Experimental results

When MnSO3(H2O)3 (Pnma, gravegliaite, calculated from X-ray cell) is measured, the density is 2.39 g/cm³.

Researchers measured BCN (powder, hexagonal, X-ray density, sample 2 of 3) and found that its density is 2.237 g/cm³.

Researchers measured Sr and found that its density is 2.68 g/cm³.

When LuSF (P63/mmc, hexagonal β) is measured, the density is 6.73 g/cm³.

When MgSiO3 (enstatite, natural gem material, typical value) is measured, the density is 3.25 g/cm³.

Researchers measured AmH2 (Fm-3m, fluorite) and found that its density is 10.64 g/cm³.

When ZnCO3 (R-3c, smithsonite, given as specific gravity) is measured, the density is 4.43 g/cm³.

Researchers measured Pu2O3 (cubic, theoretical density) and found that its density is 10.2 g/cm³.

When Rb3AgGe4Se10(H2O)2 (tetragonal, calculated from X-ray cell) is measured, the density is 4.009 g/cm³.

When ThS2 (Pnma, powder, PbCl2 type) is measured, the density is 7.36 g/cm³.

When Al2SiO5 (kyanite, 298 K) is measured, the density is 3.664 g/cm³.

When Pt0.887Cu0.113 (composition converted from 96/4 mass percent) is measured, the density is 20.3 g/cm³.

Researchers measured KAl2(AlSi3O10)(OH)2 (C2/c, muscovite-2M2, calculated from X-ray cell) and found that its density is 2.8 g/cm³.

When Sr2Ga2GeOS6 (tetragonal, X-ray density) is measured, the density is 3.631 g/cm³.

Researchers measured KBe2(BO3)F2 (C2, X-ray density) and found that its density is 2.38 g/cm³.

When Na2CO3(H2O)10 (298 K) is measured, the density is 1.44 g/cm³.